CoTlPO4 (tridymite-like, monoclinic) | lab-measured | monoclinic angle β 91 °